Laboratory data

compound	magnetic order (lab-measured)
CoCl2 (metamagnetic)	antiferromagnetic
VI3	ferromagnetic
Nd2S3 (α)	antiferromagnetic
NaV6O15 (β)	antiferromagnetic
EuSe (zero field, 4.2 K)	antiferromagnetic
NpRe2 (P63/mmc, MgZn2 type)	ferromagnetic
Pu2O3 (P-3m1, β, hexagonal La2O3 type)	antiferromagnetic
Bi0.8Sr0.2FeO2.9 (ceramic, 298 K)	antiferromagnetic
Gd0.19Cu0.81 (amorphous, film)	ferromagnetic
NpSb (type-I structure)	antiferromagnetic
Y1.03Gd1.29Yb0.68Al0.7Fe4.3O12 (Ia-3d, garnet)	ferrimagnetic
Sc3In (weak ferromagnet)	ferromagnetic
NdOFeAs (Fe sublattice, spin-density wave)	antiferromagnetic
TbVO3 (Pnma)	antiferromagnetic
MnTe2 (Pa-3, pyrite, 4.2 K)	antiferromagnetic
Mn2P (hexagonal)	antiferromagnetic